As measured, CaF2 (Fm-3m, fluorite, natural crystals, 296.5 K) is found to have a heat capacity of 66.93 J/(mol K).

USi2 (ceramic, sintered, 273 K) was studied experimentally, and its heat capacity equals 78.9 J/(mol K).

As measured, InSb (273 K) is found to have a heat capacity of 49 J/(mol K).

Cu (approximate, 293 K) was studied experimentally, and its heat capacity equals 24.5 J/(mol K).